Laboratory data

By experiment, one obtains for RaBr2 (BaBr2 type, orthorhombic) a unit cell of a = 5.06 Å, b = 8.41 Å, c = 10.15 Å.

By experiment, one obtains for MoVC (hexagonal) a unit cell of a = 2.954 Å, c = 4.645 Å.

Measurements on Ga3Ho5 (I4/mcm, Cr5B3 type) yield a unit cell of a = 7.59 Å, c = 14.001 Å.

By experiment, one obtains for ZrN0.99 (Fm-3m, B1 (NaCl)) a unit cell of a = 4.566 Å.

Measurements on ZnO (P63mc, film, wurtzite, sol-gel, annealed at 600 C) yield a unit cell of a = 3.243 Å, c = 5.193 Å.

By experiment, one obtains for Pb2As2S5 (dufrénoysite, setting with a and c interchanged) a unit cell of a = 8.41 Å, b = 25.85 Å, c = 7.88 Å.

By experiment, one obtains for HgBa2Ca2Cu3O8 (tetragonal, 1223) a unit cell of a = 3.86 Å.

Measurements on NaAlSi3O8 (high albite, 298 K) yield a unit cell of a = 8.16 Å, b = 12.87 Å, c = 7.11 Å.

By experiment, one obtains for NaFeO2 (P41212, powder, γ, 1373 K) a unit cell of a = 5.631 Å, c = 7.377 Å.

By experiment, one obtains for Cu (Fm-3m, fcc, 1343 K) a unit cell of a = 3.692 Å.

By experiment, one obtains for Na2Hg3Sn2Se8 (tetragonal) a unit cell of a = 9.375 Å, c = 9.79 Å.

Measurements on SiV3 (Pm-3n, A15, with 1.3% Fe, Mn) yield a unit cell of a = 4.72 Å.

By experiment, one obtains for CdFe2O4 (Fd-3m, spinel) a unit cell of a = 8.684 Å.

By experiment, one obtains for Ta4Fe2O (Fd-3m, eta (filled Ti2Ni type)) a unit cell of a = 11.28 Å.

Measurements on Na3Mn(PO4)(CO3) (sidorenkite) yield a unit cell of a = 8.979 Å, b = 6.729 Å, c = 5.15 Å.

By experiment, one obtains for KLi6IrO6 (R-3m, stuffed α-Li6UO6 type) a unit cell of a = 8.196 Å, c = 7.1 Å.

Measurements on EuRe2 (P63/mmc, MgZn2 type (C14)) yield a unit cell of a = 5.316 Å, c = 8.742 Å.

By experiment, one obtains for Cu2ZnSiTe4 (I-42m, stannite, 300 K) a unit cell of a = 5.972 Å, c = 11.797 Å.

By experiment, one obtains for CuDyPbS3 (orthorhombic) a unit cell of a = 10.3 Å, b = 3.94 Å, c = 12.9 Å.

Measurements on Cu2BaSnS4 (trigonal) yield a unit cell of a = 6.367 Å.

By experiment, one obtains for Al12Mg17 (precipitate in SiC whisker/AZ91 composite) a unit cell of a = 10.56 Å.

By experiment, one obtains for PrH2 (fcc) a unit cell of a = 5.517 Å.

By experiment, one obtains for CrCl3 (monoclinic, pseudo-hexagonal cell) a unit cell of a = 5.959 Å, c = 17.394 Å.

Measurements on Sr2(B5O8(OH))2B(OH)3(H2O) (veatchite-A) yield a unit cell of a = 20.8 Å, b = 11.72 Å, c = 6.63 Å.